{"formula": "Fe (bcc, 293 K)", "source": "experimental", "resistivity [μΩ cm]": 9.71}
{"formula": "Co (bulk metal standard value, 293 K)", "source": "experimental", "resistivity [μΩ cm]": 6.24}
{"formula": "Cu0.6261Pd0.3739 (350 K)", "source": "experimental", "resistivity [μΩ cm]": 28.25}
{"formula": "CeSi2 (293 K)", "source": "experimental", "resistivity [μΩ cm]": 183}
{"formula": "Fe", "source": "experimental", "resistivity [μΩ cm]": 8.7}
{"formula": "Sb (273 K)", "source": "experimental", "resistivity [μΩ cm]": 36.1}
{"formula": "Mo2C (β, hexagonal)", "source": "experimental", "resistivity [μΩ cm]": 97.5}
{"formula": "Sm (approximate value)", "source": "experimental", "resistivity [μΩ cm]": 90}
{"formula": "Ag (wire, 293 K)", "source": "experimental", "resistivity [μΩ cm]": 1.63}
{"formula": "Os (298 K)", "source": "experimental", "resistivity [μΩ cm]": 10.6}
{"formula": "Cu0.9025Zn0.0975 (350 K)", "source": "experimental", "resistivity [μΩ cm]": 4.25}
{"formula": "W0.75Re0.25 (polycrystal, 0.5 mm wire, 1273 K)", "source": "experimental", "resistivity [μΩ cm]": 54.7}
{"formula": "Sb (gray metallic, rhombohedral, 273 K)", "source": "experimental", "resistivity [μΩ cm]": 39}
{"formula": "NbSi2 (film, metal on polysilicon, annealed 900 C)", "source": "experimental", "resistivity [μΩ cm]": 50}
{"formula": "Ni (ideally pure, 295 K)", "source": "experimental", "resistivity [μΩ cm]": 7.04}
{"formula": "Ni0.787Fe0.134V0.079 (composition converted from weight percent, balance Fe)", "source": "experimental", "resistivity [μΩ cm]": 92}
{"formula": "C6HNO3 (conductivity, in the basal plane, 298 K)", "source": "experimental", "resistivity [μΩ cm]": 7.69}
{"formula": "As (α, rhombohedral, 273 K)", "source": "experimental", "resistivity [μΩ cm]": 26}
{"formula": "Cs (conductivity, 298 K)", "source": "experimental", "resistivity [μΩ cm]": 20}
{"formula": "Cu (electrical conductivity, bulk copper reference)", "source": "experimental", "resistivity [μΩ cm]": 1.72}
{"formula": "Li (printed as conductivity)", "source": "experimental", "resistivity [μΩ cm]": 9.26}
{"formula": "LaB4 (tetragonal)", "source": "experimental", "resistivity [μΩ cm]": 24}
{"formula": "Cr (Im-3m, bcc)", "source": "experimental", "resistivity [μΩ cm]": 13.2}
{"formula": "Fe0.592Ni0.408 (298 K)", "source": "experimental", "resistivity [μΩ cm]": 64.5}